Experiments find that CaMnSiO4 (at 589 nm, greatest principal value) has a refractive index of 1.7. Experiment gives NaMn2(Si3BO9)(OH)2(H2O)2 (P-1, at 589 nm, nolzeite, least principal value) a refractive index of 1.6. Experiments find that SiO2 (at 632.8 nm, α-quartz, in the basal plane) has a refractive index of 1.5. Experiment gives Ca2Mg4FeSbO2(Si4Be2O18) (at 589 nm, welshite, least principal value) a refractive index of 1.8.